Values from experiment

formula & method & unit cell \\
\hline
TaB2 (hexagonal) & experiment & c = 3.265 Å \\